Reported measurements

## Ti (hcp, atomization enthalpy at 298.15 K, not 0 K, 298.15 K)
Experimental results
cohesive energy: 471 kJ/mol

## Fe (enthalpy of sublimation at 25 C, 298 K)
Experimental results
cohesive energy: 405 kJ/mol